Laboratory data

According to lab measurements, ZnAl2O4 (Fd-3m, gahnite, spinel) has a unit cell of a = 8.12 Å. In the laboratory, LiAlP2S6 (monoclinic) shows a unit cell of a = 6.78 Å, b = 10.37 Å, c = 11.78 Å.